| formula | effective paramagnetic moment [μB], lab-measured |
|---|---|
| Tm2O3 (body-centred cubic, for Tm) | 7.39 |
| HCrO2 (for Cr) | 3.92 |
| ErNi2Sn2 (tetragonal, for Er) | 9.28 |
| ReBr3 (for Re, 293 K) | 0.17 |